Laboratory data

Task: give the experimental result for Fe (Im-3m, bcc, spin part only, orbital contribution subtracted, 0 K).
Answer: saturation moment per atom 2.13 μB

Task: give the experimental result for Ho (full moment induced by applied field along easy direction, along b, 4.2 K).
Answer: saturation moment per atom 10 μB

Q: What saturation moment per atom has been measured for Y2Fe17N2.5?
A: 1.77 μB.

Task: give the experimental result for Fe80B20 (amorphous).
Answer: saturation moment per atom 1.66 μB

Q: What saturation moment per atom has been measured for Gd2Y4Fe23 (Fm-3m, powder, Th6Mn23 type, 4.2 K)?
A: 1.13 μB.

Q: What saturation moment per atom has been measured for MnFe2O4 (Fd-3m, spinel, 10 K)?
A: 0.6436 μB.

Q: What saturation moment per atom has been measured for Na2NiFeF7 (weberite, 4.2 K)?
A: 0.136 μB.

Q: What saturation moment per atom has been measured for Fe0.722Mn0.034Al0.244 (disordered, disordered alloy)?
A: 1.37 μB.

Q: What saturation moment per atom has been measured for Rh2FeSn (tetragonally distorted Heusler, 4.2 K)?
A: 0.925 μB.

Task: give the experimental result for Tb0.32Y0.48Sm0.2Fe2 (4.2 K).
Answer: saturation moment per atom 0.17 μB

Q: What saturation moment per atom has been measured for CrTiF5 (spontaneous, extrapolated to 0 K, 0 K)?
A: 0.254 μB.

Q: What saturation moment per atom has been measured for NpAl2 (Fd-3m, cubic Laves)?
A: 0.533 μB.